{"formula": "FeNi (Fm-3m, fcc, atomically disordered)", "source": "experimental", "magnetic order": "ferromagnetic"}
{"formula": "TmAu2 (I4/mmm, polycrystal, MoSi2 type)", "source": "experimental", "magnetic order": "antiferromagnetic"}
{"formula": "CoCl2 (metamagnetic, ferromagnetic in strong fields)", "source": "experimental", "magnetic order": "antiferromagnetic"}
{"formula": "SmOs4P12 (filled skutterudite)", "source": "experimental", "magnetic order": "antiferromagnetic"}
{"formula": "Mn4N (ε)", "source": "experimental", "magnetic order": "ferrimagnetic"}
{"formula": "TbVO4", "source": "experimental", "magnetic order": "antiferromagnetic"}
{"formula": "PrMnO3 (perovskite, A-type)", "source": "experimental", "magnetic order": "antiferromagnetic"}
{"formula": "NiS2 (Pa-3, pyrite, complicated antiferromagnet)", "source": "experimental", "magnetic order": "antiferromagnetic"}
{"formula": "UCu2Ge2 (I4/mmm, ThCr2Si2 type, ferromagnetic between 43 and 100 K)", "source": "experimental", "magnetic order": "antiferromagnetic"}
{"formula": "Fe1.5Cr0.2 (Pm-3m, chromferide)", "source": "experimental", "magnetic order": "ferromagnetic"}
{"formula": "EuS0.9948Br0.0052 (Fm-3m, rock-salt)", "source": "experimental", "magnetic order": "ferromagnetic"}
{"formula": "Fe3GeTe2 (exfoliated 2D crystals)", "source": "experimental", "magnetic order": "ferromagnetic"}
{"formula": "MnAs0.7Sb0.3", "source": "experimental", "magnetic order": "ferromagnetic"}
{"formula": "GdFe6Ge6", "source": "experimental", "magnetic order": "antiferromagnetic"}
{"formula": "Fe3Pt (Pm-3m, ordered Cu3Au type)", "source": "experimental", "magnetic order": "ferromagnetic"}
{"formula": "BaFe12O19", "source": "experimental", "magnetic order": "ferrimagnetic"}
{"formula": "Cs2CuCl2.6Br1.4 (tetragonal)", "source": "experimental", "magnetic order": "antiferromagnetic"}
{"formula": "MnO (NaCl structure)", "source": "experimental", "magnetic order": "antiferromagnetic"}
{"formula": "DyRu4P12 (Im-3, filled skutterudite)", "source": "experimental", "magnetic order": "antiferromagnetic"}
{"formula": "Sm2Co14BH3.6 (P42/mnm)", "source": "experimental", "magnetic order": "ferromagnetic"}
{"formula": "Nd0.5Bi0.5MnO3 (Pnma, orthorhombic perovskite)", "source": "experimental", "magnetic order": "antiferromagnetic"}
{"formula": "Ba4Ir3O10 (field-altered crystal grown in weak magnetic field; non-altered crystal is a quantum liquid)", "source": "experimental", "magnetic order": "antiferromagnetic"}
{"formula": "LaMnO3 (orthorhombic, canted)", "source": "experimental", "magnetic order": "antiferromagnetic"}
{"formula": "KMnF3 (canted below 81 K)", "source": "experimental", "magnetic order": "antiferromagnetic"}
{"formula": "UNi0.7Fe0.3Al", "source": "experimental", "magnetic order": "ferromagnetic"}
{"formula": "Fe0.90Si0.10", "source": "experimental", "magnetic order": "ferromagnetic"}
{"formula": "Pt48Mn52 (film)", "source": "experimental", "magnetic order": "antiferromagnetic"}
{"formula": "YbPd2Sn", "source": "experimental", "magnetic order": "antiferromagnetic"}
{"formula": "CeSi (commensurately modulated)", "source": "experimental", "magnetic order": "antiferromagnetic"}
{"formula": "Fe1.49Al1.51O4 (Fd-3m, spinel, Néel N-type)", "source": "experimental", "magnetic order": "ferrimagnetic"}
{"formula": "Ni3Mn (long-range ordered, long-range ordered state)", "source": "experimental", "magnetic order": "ferromagnetic"}
{"formula": "CoCs2Cl4", "source": "experimental", "magnetic order": "antiferromagnetic"}